Reported measurements

composition	unit cell (experimental)
Li2UO4	a = 10.55 Å, b = 6.07 Å, c = 5.13 Å
RbClO4 (NaCl type (radical centres), high-temperature form, above 279 C)	a = 7.7 Å
Sr(Cr0.5Sb0.5)O3 (perovskite, (NH4)3FeF6 type)	a = 7.86 Å
Hg3Se2Br2 (monoclinic)	a = 17.53 Å, b = 9.41 Å, c = 9.78 Å
Ni3Sn4	b = 4.06 Å
TiC (Fm-3m, film, NaCl type, carburised layer on Ti, carbon content graded, smaller than bulk)	a = 4.29 Å
PbTiO3 (tetragonal, at the phase transformation temperature, 758 K)	a = 3.95 Å, c = 4.02 Å
Mg2GeO4 (Fd-3m, spinel)	a = 8.26 Å
Cd3As2 (tetragonal)	a = 8.96 Å, c = 12.68 Å
CdAgF4 (I4/mcm, KBrF4 type)	a = 5.42 Å, c = 10.8 Å
Fe7C3 (o-Fe7C3)	a = 4.54 Å, b = 6.88 Å, c = 11.94 Å
InNi2 (P63/mmc, Ni2In type, β form)	a = 4.18 Å, c = 5.13 Å